Measured properties

Experiments find that LiNbO3 (at 633 nm, r33) has a Pockels coefficient of 34 pm/V.

Experiments find that GaP (at 560 nm, cubic, -43m, r41, unclamped) has a Pockels coefficient of 1.07 pm/V.

Experiment gives KNbO3 (orthorhombic perovskite, r42) a Pockels coefficient of 380 pm/V.

Experiment gives Ba2NaNb5O15 (at 633 nm, r13, clamped (high frequency)) a Pockels coefficient of 7 pm/V.

Experiments find that NH4H2PO4 (r63, unclamped) has a Pockels coefficient of -8.5 pm/V.

Experiments find that Bi12SiO20 (at 633 nm, r41) has a Pockels coefficient of 5 pm/V.

Experiment gives LiNbO3 (r22, unclamped) a Pockels coefficient of 6.6 pm/V.

Experiments find that KH2PO4 (at 546 nm, KDP, r63, unclamped) has a Pockels coefficient of 10.3 pm/V.

Experiment gives LiNbO3 (r22, congruent composition) a Pockels coefficient of 6.07 pm/V.

Experiment gives LiNbO3 (at 633 nm, r22 unclamped, absolute value, congruent, doped 0.625 mol% ZrO2, 298 K) a Pockels coefficient of 6.1 pm/V.

Experiment gives KNbO3 (orthorhombic perovskite, mm2, r13) a Pockels coefficient of 28 pm/V.

Experiments find that BaTiO3 (r13) has a Pockels coefficient of 11.2 pm/V.

Experiment gives Sr0.75Ba0.25Nb2O6 (r13) a Pockels coefficient of 67 pm/V.

Experiment gives NH4H2PO4 (r63, clamped, magnitude only) a Pockels coefficient of 4.1 pm/V.

Experiments find that SiO2 (quartz, r11, unclamped, at 0.409-0.605 um) has a Pockels coefficient of -0.47 pm/V.

Experiment gives KH2PO4 (point group -42m, r63, unclamped) a Pockels coefficient of -10.5 pm/V.